Experimental results

CaSiO3 (ceramic, pseudo-wollastonite (α), microwave frequency) | measured | static permittivity 6.82
KI (at 5 K or lower, 5 K) | measured | static permittivity 4.68
TiO2 | measured | static permittivity 80
Ba0.5Sr0.5Nb2O6 (along c, 298 K) | measured | static permittivity 300
CdTe (F-43m, zincblende, 300 K) | measured | static permittivity 11
Pb(Ti0.48Zr0.52)O3 (ceramic, perovskite, tetragonal, poled, free (constant stress), perpendicular to poling axis, in the basal plane) | measured | static permittivity 1180
CaCO3 (calcite, in the basal plane) | measured | static permittivity 8.7
Bi2Zn0.6667Nb1.3333O7 (ceramic, at microwave frequency) | measured | static permittivity 76.2
SiO2 (quartz, approximate value) | measured | static permittivity 4.5
Si (high-purity, at 1-15 GHz) | measured | static permittivity 11.65
ZnS (polycrystal, hot-pressed, at 8.5-12 GHz) | measured | static permittivity 8
BeO (ceramic, 99.5% BeO, at 10 GHz) | measured | static permittivity 6.6
NiWO4 (epsilon22 component, 5-500 kHz, 298 K) | measured | static permittivity 13.6
KNO3 (Pnma, α, orthorhombic, G0_2, at 167 kHz) | measured | static permittivity 4.37
Al0.85Sc0.15N (film, c-textured film, near 2 GHz, along c) | measured | static permittivity 14.12
PbZr0.25Ti0.75O3 (film, sputtered, textured, on Pt on silicon, along [111]) | measured | static permittivity 300
Ta2O5 (amorphous, film, photo-CVD, UV annealed at 400 C, on n-Si) | measured | static permittivity 20
Al2O3 (ceramic, α, at 1 GHz) | measured | static permittivity 9.9
KTaO3 | measured | static permittivity 243
Y2O3 (293 K) | measured | static permittivity 13
LiNbO3 (film, polycrystalline, random orientation, RF magnetron sputtered on p-Si) | measured | static permittivity 28
LaAlO3 (pseudocubic) | measured | static permittivity 24
KH2PO4 (unclamped, along a) | measured | static permittivity 42
SiO2 (amorphous, IR grade, at 1 kHz) | measured | static permittivity 3.91
CdTe (F-43m, zincblende) | measured | static permittivity 9.7
Ba(Gd0.5Ta0.5)O3 (ceramic, microwave frequency) | measured | static permittivity 36
Ag3AsS3 (proustite, constant strain (clamped), along c) | measured | static permittivity 20.2
Al2O3 (at 14 GHz, 1073 K) | measured | static permittivity 10.41
Ba0.84Bi0.16Ni0.1072Ta0.0528Ti0.84O3 (ceramic) | measured | static permittivity 750
AlAs | measured | static permittivity 10
Al6Si2O13 (mullite) | measured | static permittivity 6.3
ZnS (clamped, component 11, at 10 kHz, 298 K) | measured | static permittivity 8.32